Table 2. Band gap of some solids
Material	E_g (eV)
Ba2Bi3	0
BaSnO3	3.1
BaGa4Se7	2.64
BaSi2O2N2	6.6